CaHg3 has no band gap: it is a metal. For HgSn, the band gap is zero.